Laboratory data

InSb (F-43m, zincblende, clamped, 298 K) by measurement -> static permittivity 17.7